Values from experiment

compound, source, refractive index
"GaP (F-43m, zincblende, at photon energy near the band gap)", experimental, 3.45
"Mg3B2(OH)6(PO4)2(H2O)6 (P-1, at 589 nm, lünebergite, least principal value)", experimental, 1.522
BaCl2(H2O)2 (monoclinic), experimental, 1.646
CdTe (at 830 nm), experimental, 2.8
"Mn3B7O13Cl (at 589 nm, chambersite, birefringent, single value)", experimental, 1.73
"Dy2O3 (film, at 290 nm)", experimental, 2
"Mg2Al4Si5O18 (at 589 nm, cordierite, greatest principal value)", experimental, 1.545
"Si (Fd-3m, at 2000 nm, diamond, 300 K)", experimental, 3.45
"Fe4As2O11 (at 589 nm, angelellite, greatest principal value)", experimental, 2.4
"LiNbO3 (R3c, at 632.8 nm, in the basal plane)", experimental, 2.2967
"WSe2 (at 589 nm, only one index listed)", experimental, 4.5
"(NH4)2HPO4 (at 589.6 nm, single value for anisotropic crystal)", experimental, 1.52
"LiAlSi2O6 (at 589 nm, spodumene, middle principal value)", experimental, 1.667
"CdS (at 10600 nm, hexagonal, along c)", experimental, 2.263
TiO2, experimental, 2.58
"BeAl2O4 (at 589 nm, chrysoberyl, least principal value)", experimental, 1.732
"Si (approximate, infrared)", experimental, 3.45
"CaF2 (at 2000 nm, Irtran-3)", experimental, 1.4
"KH2PO4 (zero applied field, in the basal plane)", experimental, 1.51
"Ca(UO2)2(AsO4)2(H2O)8 (at 589 nm, biaxial form, greatest principal value)", experimental, 1.587
InF3 (at 589 nm), experimental, 1.453
"BaF2(HF) (at 589 nm, least principal value)", experimental, 1.446
"NaAlSi3O8 (at 589 nm, monalbite, high-temperature form, greatest principal value)", experimental, 1.529
"As40.7S59.3 (amorphous, film, at 632.8 nm, unexposed film)", experimental, 2.46
"GeO2 (P42/mnm, at 589 nm, rutile, greatest principal value)", experimental, 2.07
"Ce2S3 (I-43d, Th3P4 type)", experimental, 2.73
"K2S5O6(H2O)1.5 (Pbcn, at 589 nm, orthorhombic, least principal value)", experimental, 1.57
"LiTaO3 (R3c, at 1200 nm, along c)", experimental, 2.134
"S (at 589 nm, sulfur (mineral), middle principal value)", experimental, 2.0377
"CaSO4 (Cmcm, at 430.8 nm, anhydrite, middle principal value)", experimental, 1.5858
"Ba(UO2)2(PO4)2(H2O)8 (at 589 nm, uranocircite, greatest principal value)", experimental, 1.623
"P (at 589 nm, hexagonal, along c)", experimental, 3.2